Values from experiment

In the laboratory, Cs2PdF6 (Fm-3m, cubic) shows a unit cell of a = 9.01 Å.